Measured properties

- Zn: work function (measured) 4.2 eV
- Pt (thermionic): work function (measured) 5.7 eV
- W ((210) face, 298 K): work function (measured) 4.3 eV
- Cu2O: work function (measured) 5.3 eV
- Au (film, evaporated on cleaved Si in ultrahigh vacuum): work function (measured) 5.1 eV
- Ti (mean of literature values): work function (measured) 4.2 eV
- Au (Fm-3m, fcc (A1)): work function (measured) 4.9 eV
- InSb (F-43m, zincblende): work function (measured) 4.4 eV
- Y2O3 (apparent, from Richardson plot): work function (measured) 2 eV
- Al (Al gate in Al-SiO2-Si structure): work function (measured) 4.1 eV
- U (α): work function (measured) 3.5 eV
- Au: work function (measured) 4.9 eV